Values from experiment

Measurements on BiMnO3 (film, [111] textured on SrTiO3, 300 K) yield a spontaneous polarisation of 0.7 μC/cm².
Measurements on Bi4Ti3O12 (along a, 298 K) yield a spontaneous polarisation of 46 μC/cm².
Measurements on BiFeO3 (R3c, distorted perovskite, approximate) yield a spontaneous polarisation of 100 μC/cm².
By experiment, one obtains for Na3MoO3F3 (ceramic, sample of insufficiently high density, 298 K) a spontaneous polarisation of 0.02 μC/cm².
Measurements on SbSI yield a spontaneous polarisation of 20 μC/cm².
Measurements on LiNbO3 (remnant polarization, bulk) yield a spontaneous polarisation of 71 μC/cm².
By experiment, one obtains for NaNbO3 (at the Curie temperature) a spontaneous polarisation of 12 μC/cm².